compound & method & Young's modulus [GPa] \\
\hline
CaF2 (Hill average of single-crystal constants, 295.5 K) & experiment & 110 \\